Values from experiment

Researchers measured Cu (200 K) and found that its linear thermal expansion coefficient is 15.2 10⁻⁶/K.
When LiNbO3 (Y axis, linear term of polynomial fit, 25 C reference, in the basal plane, 298 K) is measured, the linear thermal expansion coefficient is 15.9 10⁻⁶/K.